Measured properties

Experiments find that AgZn3H2(AsO4)3 has a monoclinic angle β of 113 °. Experiments find that VO2 (monoclinic M) has a monoclinic angle β of 123 °. Experiment gives Cu2V2O7 (β (ziesite)) a monoclinic angle β of 110 °. Experiment gives Rb2Mo6Cl14 a monoclinic angle β of 115 °. Experiments find that Ag3Mn2Pb4Sb7As4S24 (powder, oyonite) has a monoclinic angle β of 90 °. Experiments find that Mg0.29Mn2O4(H2O)1.7 (powder, birnessite, subcell) has a monoclinic angle β of 97 °. Experiment gives CoSO4H2O a monoclinic angle β of 116 °. Experiment gives Ca14Mn3Be7Zn3Si14O52(OH)6 (samfowlerite) a monoclinic angle β of 105 °. Experiment gives ZnWO4 (wolframite, 298 K) a monoclinic angle β of 89 °. Experiment gives CaAlF5 (α, CaCrF5 type) a monoclinic angle β of 115 °. Experiment gives Cs2U3F14 (monoclinic) a monoclinic angle β of 96 °. Experiment gives K2Ca(SO4)2(H2O) (syngenite, monoclinic) a monoclinic angle β of 104 °. Experiments find that Ca2GdTaO6 has a monoclinic angle β of 90 °. Experiments find that Ca2Mg5Si8O22(OH)2 (tremolite) has a monoclinic angle β of 105 °. Experiments find that Na3ScF6 (β, cryolite type) has a monoclinic angle β of 91 °. Experiments find that PrGd(WO4)3 has a monoclinic angle β of 90 °. Experiment gives Sr(Na0.25Sb0.75)O3 (powder, distorted perovskite) a monoclinic angle β of 90 °. Experiment gives HoO(OH) (monoclinic YO(OH) type) a monoclinic angle β of 109 °. Experiment gives Cr2Sn3Se7 (monoclinic) a monoclinic angle β of 105 °. Experiments find that HgKSbS3 has a monoclinic angle β of 106 °. Experiment gives O2 (α, below 23.7 K) a monoclinic angle β of 132 °. Experiments find that Y2(UO2)4(CO3)3O4(H2O)14 (kamotoite-(Y)) has a monoclinic angle β of 100 °. Experiment gives PbCrO4 (crocoite) a monoclinic angle β of 102 °. Experiments find that CdTm4S7 (monoclinic) has a monoclinic angle β of 106 °. Experiment gives AmF4 (ZrF4 type) a monoclinic angle β of 126 °. Experiment gives AuBr3 (monoclinic) a monoclinic angle β of 120 °. Experiments find that NaAl3(PO4)2(OH)4 (brazilianite) has a monoclinic angle β of 97 °. Experiment gives InTeCl (InTeCl type) a monoclinic angle β of 92 °. Experiment gives MoOCl4(HCl) a monoclinic angle β of 93 °. Experiments find that Mo1.03Nb1.03S3 (monoclinic, Mo2.06S3 type, 298 K) has a monoclinic angle β of 103 °. Experiments find that Ca3TeO6 has a monoclinic angle β of 90 °. Experiments find that NH4ZrF5 (γ) has a monoclinic angle β of 87 °.